Experimental results

[lab-measured] PrO2 (for Pr): effective paramagnetic moment = 2.5 μB
[lab-measured] UGe2 (orthorhombic, Curie-Weiss fit above 450 K, for U, along [010], 450 to 800 K): effective paramagnetic moment = 3.6 μB
[lab-measured] (La0.5Gd0.5)1.85Sr0.15CuO4 (T*, for Gd): effective paramagnetic moment = 8 μB
[lab-measured] CrVO4 (Cmcm, for Cr): effective paramagnetic moment = 4 μB
[lab-measured] KFeF3 (perovskite, for Fe): effective paramagnetic moment = 5.4 μB
[lab-measured] CrCl2 (for Cr): effective paramagnetic moment = 4.9 μB
[lab-measured] Pr0.2Dy0.8Al2 (average over both rare earths): effective paramagnetic moment = 9.5 μB
[lab-measured] CoO (Fm-3m, for Co): effective paramagnetic moment = 5 μB
[lab-measured] Eu0.5Ca0.5Fe2As2 (I4/mmm, ThCr2Si2 type, Curie-Weiss fit above SDW transition, 0.5 T, for Eu): effective paramagnetic moment = 7.4 μB
[lab-measured] PrCu4Al (P6/mmm, CaCu5 type, for Pr): effective paramagnetic moment = 2.3 μB
[lab-measured] NdCu4Al (P6/mmm, CaCu5 type, for Nd): effective paramagnetic moment = 3.5 μB
[lab-measured] Rh2MnGe (Fm-3m, L2_1, per formula unit, one Mn, for Mn): effective paramagnetic moment = 4.6 μB
[lab-measured] ErAg2In (Fm-3m, L2_1 (Heusler), for Er): effective paramagnetic moment = 9.5 μB
[lab-measured] (Mg0.92V0.08)(V1.92Mg0.08)O4 (Fd-3m, spinel, partially inverse spinel, fit with temperature-independent term, for V, along [110], 100 to 300 K): effective paramagnetic moment = 2.2 μB
[lab-measured] TbCo1.92B2 (for Tb): effective paramagnetic moment = 9.8 μB
[lab-measured] Tb (metal, for Tb): effective paramagnetic moment = 9.8 μB